By experiment, one obtains for SrTiO3 (film, rf sputtered at 500 C, 0.24 um thick) a static permittivity of 200. Measurements on Al2O3 (293 K) yield a static permittivity of 10. Measurements on Ca5Nb2Ti0.4Hf0.6O12 (ceramic, at microwave frequencies) yield a static permittivity of 32. Measurements on Mg2Al4Si5O18 (ceramic, cordierite, microwave radome material) yield a static permittivity of 4.8. By experiment, one obtains for Pb0.5Ca0.5(Mg0.3333Nb0.6667)O3 (ceramic, at 3.0 GHz) a static permittivity of 86. Measurements on Al2O3 (R-3c, corundum, at 1 kHz to 1 GHz, along c, 293 K) yield a static permittivity of 12. Measurements on Gd2O3 (film, ALD film annealed in oxygen at 700 C) yield a static permittivity of 15. By experiment, one obtains for Se (amorphous, from 100 Hz to GHz, 298 K) a static permittivity of 6. Measurements on Li2MoO4 (ceramic, at microwave frequency) yield a static permittivity of 5.5. Measurements on Ba(N3)2 yield a static permittivity of 7.7. By experiment, one obtains for (CaTiO3)0.7(NdAlO3)0.3 (ceramic, perovskite, at microwave frequency, slow cooled) a static permittivity of 45. By experiment, one obtains for ZnTiO3 (293 K) a static permittivity of 27. Measurements on Y2O3 (at 1 MHz, 298 K) yield a static permittivity of 10. Measurements on Pb(Mg0.3333Nb0.6667)O3 (along polar axis, 210 K) yield a static permittivity of 4000. Measurements on Gd2(MoO4)3 (at 1-10 kHz, 373 K) yield a static permittivity of 10. By experiment, one obtains for Cu2S (chalcocite, real part at 0.915 GHz, lossy mineral sample, 473 K) a static permittivity of 15. Measurements on Pb0.45Sr0.55Ti0.7Zr0.3O3 (film, perovskite, at 10 kHz, maximum over DC bias sweep, annealed at 650 C, 298 K) yield a static permittivity of 440. Measurements on HgS (α-HgS, along c) yield a static permittivity of 24. By experiment, one obtains for SrTiO3 (298 K) a static permittivity of 305. Measurements on PbS (low frequency, 77 K) yield a static permittivity of 184. By experiment, one obtains for Sm0.5Na0.5TiO3 (ceramic, at microwave frequency) a static permittivity of 80. Measurements on CdTe (100 K) yield a static permittivity of 11. By experiment, one obtains for LiCl (Fm-3m, NaCl structure, 75 K) a static permittivity of 11. By experiment, one obtains for HBO2 (ceramic, HBO2-II, microwave frequency, cold sintered, 94.5% dense) a static permittivity of 4.2.